Experimental results

When Ca is measured, the density is 1.57 g/cm³.
When TbB2 (hexagonal, theoretical density) is measured, the density is 8.34 g/cm³.
Researchers measured La1.875Sr0.125CuO4 (I4/mmm) and found that its density is 7.02 g/cm³.
Researchers measured Hg0.7Cd0.2Zn0.1S (saukovite, cubic, calculated from lattice parameter) and found that its density is 6.83 g/cm³.
When WS2 (tungstenite) is measured, the density is 7.4 g/cm³.
When Cs (bcc, 293.2 K) is measured, the density is 1.873 g/cm³.
Researchers measured CaSO4 (anhydrite) and found that its density is 3 g/cm³.
When Rh (Fm-3m, fcc, 298 K) is measured, the density is 12.4 g/cm³.
Researchers measured FeCl2(H2O)2 (monoclinic) and found that its density is 2.36 g/cm³.
When Ca5(VO4)3OH (P63/m, apatite, X-ray density) is measured, the density is 3.204 g/cm³.
Researchers measured Mn3O4 (I41/amd, hausmannite) and found that its density is 4.856 g/cm³.
Researchers measured Ce2S3 (I-43d, D7_3 type, cubic) and found that its density is 5.1 g/cm³.
When K2HgSnSe4 (tetragonal, calculated from X-ray cell, 203 K) is measured, the density is 5.237 g/cm³.
When Ag3AuS2 (P4122, uytenbogaardtite, X-ray density) is measured, the density is 8.3 g/cm³.
When CaAl2(CO3)2(OH)4(H2O)3 (alumohydrocalcite, specific gravity) is measured, the density is 2.23 g/cm³.
Researchers measured (ZrO2)0.98(Y2O3)0.02 (ceramic, tetragonal, TZP, 2 mol% Y2O3, minor cubic phase) and found that its density is 6.05 g/cm³.